Measured properties

In the laboratory, SiC (298 K) shows a breakdown field of 2200 kV/cm. In the laboratory, Ba0.7Bi0.3Ti0.7Sc0.3O3 (ceramic) shows a breakdown field of 225 kV/cm. In the laboratory, TiO2 (ceramic) shows a breakdown field of 150 kV/cm. According to lab measurements, CaTiO3 (ceramic, solid-state sintered) has a breakdown field of 435 kV/cm.